formula	melting point (experimental) [K]
POF2Cl	176.6
K3AlF6	1294
H2 (solid, 99.8% para-H2, under own vapour pressure)	13.81
Li2SO4 (cubic f.c.)	1132